Values from experiment

formula	resistivity (experimental) [μΩ cm]
Mo (conductivity, ideal phonon-limited part, 300 K)	5.29
Pu (α, 293 K)	145.8
Cu (thermocouple wire, >99.5% Cu, 293 K)	1.7
Ni (printed as conductivity)	6.99
Pt0.8Ir0.2 (293 K)	36
Pu (δ, 673 K)	100.7
Al (293 K)	2.6
Al (conductivity, pure material, 273 K)	2.44